Values from experiment

When LiMn1.5Fe0.5O4 (Fd-3m, polycrystal, spinel) is measured, the magnetic order is antiferromagnetic.

When Gd2.34Tb0.66Fe5O12 (Ia-3d, garnet) is measured, the magnetic order is ferrimagnetic.

Researchers measured TmFeAl (P63/mmc, MgZn2 type) and found that its magnetic order is ferromagnetic.

Researchers measured MnNb2O6 (columbite) and found that its magnetic order is antiferromagnetic.

Researchers measured Fe2O3 (hematite, canted, weak net moment at room temperature) and found that its magnetic order is antiferromagnetic.

Researchers measured Mn0.97CoGe1.03 (polycrystal) and found that its magnetic order is ferromagnetic.

When Tb2Co14BH2.1 is measured, the magnetic order is ferrimagnetic.

Researchers measured TbFe2Si2 and found that its magnetic order is antiferromagnetic.

Researchers measured Cr (sinusoidally modulated) and found that its magnetic order is antiferromagnetic.

When PrCu2Ge2 is measured, the magnetic order is antiferromagnetic.

Researchers measured MnO2 (P42/mnm, rutile) and found that its magnetic order is antiferromagnetic.

When Mn3ZnN (perovskite type) is measured, the magnetic order is antiferromagnetic.

When Pu3S4 (I-43d, Th3P4 type) is measured, the magnetic order is antiferromagnetic.

When Mn2.9Ga (tetragonal) is measured, the magnetic order is ferrimagnetic.

Researchers measured Tb (hcp, antiferromagnetic between θ and TN) and found that its magnetic order is ferromagnetic.

Researchers measured EuTe (film, epitaxial MBE film on Si(100), 5000 Oe in plane) and found that its magnetic order is antiferromagnetic.